In the laboratory, Ca5Si3 (I4/mcm, Cr5B3 type) shows a density of 2.22 g/cm³. In the laboratory, La2(SO4)3 (orthorhombic) shows a density of 3.6 g/cm³.